Measured properties

- Ti (polycrystal, isostatically pressed and sintered powder, 95-98% dense, 773 K): Young's modulus (measured) 76.492 GPa
- Zn (polycrystal, random orientation): Young's modulus (measured) 98.067 GPa
- Cu: Young's modulus (measured) 128.9 GPa
- Mo: Young's modulus (measured) 329.3 GPa